Experiment gives BaTiO3 (tetragonal, ferroelectric to cubic paraelectric phase, 358 K) a transition pressure of 5.5 kbar.
Experiments find that PbO (litharge, to massicot, 298 K) has a transition pressure of 5.5 kbar.
Experiments find that TmTe (semiconductor to metal transition) has a transition pressure of 30 kbar.
Experiment gives SmS (semiconducting, to isostructural metallic phase) a transition pressure of 6.5 kbar.
Experiment gives Ce (Fm-3m, γ (fcc), to α (collapsed fcc), 298 K) a transition pressure of 8 kbar.
Experiments find that Cs (bcc, to fcc, 298 K) has a transition pressure of 23.7 kbar.
Experiment gives Ce (Fm-3m, fcc, to collapsed fcc, approximate, 298 K) a transition pressure of 7 kbar.
Experiments find that KAlSi3O8 (orthoclase, to hollandite-type) has a transition pressure of 100 kbar.
Experiment gives GaAs (F-43m, powder, zincblende, to orthorhombic structure, on loading, 301 K) a transition pressure of 172 kbar.
Experiment gives Ca (first high-pressure form, structure unknown, approximate, to second unknown structure, 298 K) a transition pressure of 300 kbar.
Experiment gives CeAs (Fm-3m, NaCl type (B1), to CsCl type (B2)) a transition pressure of 140 kbar.
Experiments find that Si (Fd-3m, diamond, to white tin structure, approximate) has a transition pressure of 100 kbar.
Experiments find that NiSO4 (I, to NiSO4 II, read from phase diagram, 593 K) has a transition pressure of 25 kbar.
Experiments find that TiO2 (I41/amd, anatase, to new form, possibly PbO2 or CaCl2 structure) has a transition pressure of 25.6 kbar.
Experiment gives CdSe (to rock-salt (B1), approximate) a transition pressure of 30 kbar.
Experiment gives GaP (semiconductor to metal, 298 K) a transition pressure of 220 kbar.